Values from experiment

composition & method & bond length [Å] \\
\hline
Gd4Cl3I3C2 (C2 units assigned as ethenide (C2 4-), for C-C) & experiment & 1.34 \\
CrF2 (monoclinic distorted rutile, shortest of three pairs of bonds, for Cr-F) & experiment & 1.98 \\
Pb3(PO4)2 (C2/c, low-temperature monoclinic, P-O(3), for P-O) & experiment & 1.48 \\
BaFe12O19 (P63/mmc, magnetoplumbite, octahedral Fe(5)-O(1), for Fe-O) & experiment & 1.977 \\
S5N5AuCl4 (P21/m, Au-Cl(1), for Au-Cl) & experiment & 2.274 \\
ThTe (Pm-3m, CsCl type, for Th-Te) & experiment & 3.31 \\
Ru (hexagonal, to closest atom out of basal plane, for Ru-Ru) & experiment & 2.65 \\
NaI (NaCl type, for Na-I) & experiment & 3.24 \\
NiP2 (powder, PdP2 type, mC12, for Ni-P) & experiment & 2.21 \\
AgNCS (for N-C) & experiment & 1.186 \\
SnPO3F (one of three inequivalent P-O bonds, for P-O) & experiment & 1.46 \\
MnTe (P63/mmc, NiAs type, for Mn-Te) & experiment & 2.92 \\